- KCe2(SO4)4: monoclinic angle β (experimental) 132 °
- KAlSi3O8 (powder, high-temperature monoclinic alkali feldspar, synthetic): monoclinic angle β (experimental) 116 °
- (NH4)2H2P2O7 (γ, monoclinic): monoclinic angle β (experimental) 108 °
- HgTlAsS3 (christite): monoclinic angle β (experimental) 97 °